Laboratory data

compound & method & elastic constant C11 [GPa] \\
\hline
Au (adiabatic, 298 K) & experiment & 186 \\
FeGe2 (293 K) & experiment & 244.4 \\
KCl (adiabatic, 298 K) & experiment & 40.9 \\
MgO (polycrystal, derived from aggregate sound velocities and bulk modulus) & experiment & 299.3 \\
Bi2Te3 (R-3m, 300 K) & experiment & 68.47 \\
MnO (Fm-3m, manganosite, 298 K) & experiment & 226.4 \\
NaF (300 K) & experiment & 96.3 \\
Si (4 K) & experiment & 167.72 \\
SiO2 (alpha quartz) & experiment & 86.05 \\
PtSb2 (Pa-3, pyrite, 298 K) & experiment & 260 \\
CaO (Fm-3m, rock salt, 298 K) & experiment & 221.89 \\
ZnS (F-43m, zinc blende, 298 K) & experiment & 107.9 \\